Experimental results

Os (P63/mmc, hcp, isothermal, Birch-Murnaghan fit, non-hydrostatic compression, 298 K) by measurement -> bulk modulus 395 GPa
NaCl (Fm-3m, B1 (NaCl type), 302.65 K) by measurement -> bulk modulus 23.77 GPa